Measured properties

Experiment gives HgS (α (cinnabar)) a density of 8.1 g/cm³.